By experiment, one obtains for LiTaO3 (at 633 nm, r13) a Pockels coefficient of 8 pm/V.
Measurements on GaAs (F-43m, at 10600 nm, zincblende, r41, unclamped, printed without sign) yield a Pockels coefficient of 1.51 pm/V.
By experiment, one obtains for LiNbO3 (at 633 nm, r51, high frequency, clamped) a Pockels coefficient of 28 pm/V.
Measurements on CdTe (at 1000 nm, cubic, point group -43m, r41) yield a Pockels coefficient of 4.5 pm/V.
Measurements on KTiOAsO4 (at 632.8 nm, r23, unclamped, low frequency, 298 K) yield a Pockels coefficient of 15.4 pm/V.
By experiment, one obtains for KTa0.65Nb0.35O3 (r33) a Pockels coefficient of 1400 pm/V.
By experiment, one obtains for GdCa4O(BO3)3 (at 632.8 nm, r23, unclamped, 298 K) a Pockels coefficient of 0.4 pm/V.
By experiment, one obtains for KNbO3 (orthorhombic, r33) a Pockels coefficient of 64 pm/V.
By experiment, one obtains for LiNbO3 (at 633 nm, r22 (r222), clamped, congruent undoped, 298 K) a Pockels coefficient of 3.9 pm/V.
By experiment, one obtains for GaAs (r41, 298 K) a Pockels coefficient of 1.6 pm/V.
Measurements on Ba2NaNb5O15 (at 633 nm, orthorhombic, r51, unclamped, 298 K) yield a Pockels coefficient of 90 pm/V.
By experiment, one obtains for BaTiO3 (at 546 nm, tetragonal 4mm, rc = r33 - (no/ne)^3 r13, unclamped) a Pockels coefficient of 108 pm/V.
Measurements on SiO2 (quartz, r11, at 9 GHz) yield a Pockels coefficient of 0.17 pm/V.
By experiment, one obtains for BaTiO3 (tetragonal, r51) a Pockels coefficient of 820 pm/V.
By experiment, one obtains for BaTiO3 (at 1550 nm, r51 = r42, unclamped) a Pockels coefficient of 1261 pm/V.
Measurements on LiTaO3 (at 633 nm, r33, clamped (high frequency)) yield a Pockels coefficient of 33 pm/V.